Experiment gives GaN (film, 1.1e+18 carriers per cm³, n-type, Si-doped, on 40-pair GaN/AlN superlattice on Si(111), high dislocation density, Hall, 298 K) an electron mobility of 247 cm²/(V s).
Experiment gives C (diamond II) an electron mobility of 1800 cm²/(V s).
Experiments find that SiC (4H, along a) has an electron mobility of 720 cm²/(V s).
Experiment gives CdS (film, 1% In-doped evaporated film on mica, Cd:S = 1.5:1) an electron mobility of 30 cm²/(V s).
Experiment gives Ga0.12In0.88As0.34P0.66 (film, undoped, Hall, 298 K) an electron mobility of 3300 cm²/(V s).
Experiments find that GaAs (film, n-type, highest value, flow-rate modulation epitaxy layer, carriers 1e14-1e16 cm-3, 77 K) has an electron mobility of 42000 cm²/(V s).
Experiment gives CdSnAs2 (I-42d, polycrystal, 5.5e+17 carriers per cm³, chalcopyrite, coarse-grain ingot, Hall) an electron mobility of 12000 cm²/(V s).
Experiments find that Ba8Ga14Si31 (2.3e+21 carriers per cm³, 298 K) has an electron mobility of 6.1 cm²/(V s).
Experiments find that ZnSe (film, 6.5e+17 carriers per cm³, MO-CVD film, Al-doped, Hall, 298 K) has an electron mobility of 400 cm²/(V s).
Experiments find that CdSb (300 K) has an electron mobility of 250 cm²/(V s).
Experiments find that Ge (approximate value, 298 K) has an electron mobility of 3800 cm²/(V s).
Experiment gives GaAs (300 K) an electron mobility of 9300 cm²/(V s).